Values from experiment

| composition | unit cell, measured |
|---|---|
| LiBH4 (P63mc, 535 K) | a = 4.323 Å, c = 7.037 Å |
| Ca3V10O28(H2O)17 (pascoite, I-centred setting) | a = 16.834 Å, b = 10.156 Å, c = 10.921 Å |
| CaZrSi2O7 (gittinsite) | a = 6.852 Å, b = 8.659 Å, c = 4.686 Å |
| TiH2 (Fm-3m, CaF2 type) | a = 4.454 Å |
| Ag4Pb20Sb14As10S58 (parasterryite) | a = 8.396 Å, c = 43.884 Å |
| YRe4Al8 (I4/mmm, CeMn4Al8 type) | a = 9.02 Å, c = 5.22 Å |
| Cr3O (Pm-3n, A15) | a = 4.544 Å |
| Ca3NbGa3Si2O14 (P321, langasite type, colorless crystal) | a = 8.091 Å, c = 4.981 Å |
| Bi (polycrystal, hexagonal axes, phase in warm-pressed Si-Pb-Bi compact) | a = 4.547 Å, c = 11.861 Å |
| Al2S3 (α, ordered wurtzite) | a = 6.423 Å, c = 17.83 Å |
| Ni3Ti (P63/mmc, η, D0_24) | a = 5.093 Å, c = 8.276 Å |
| NpAl4 (orthorhombic) | a = 4.42 Å, b = 6.26 Å, c = 13.71 Å |
| TiCo2 (TiCo2(c), cubic) | a = 6.706 Å |
| Fe72.5Ga27.5 (modified DO3, minor A2 phase present) | a = 5.834 Å |
| Tl2SnTe5 (tetragonal, 298 K) | a = 8.306 Å, c = 15.161 Å |
| Er1.82Ni21B6 (Fm-3m, 298 K) | a = 10.652 Å |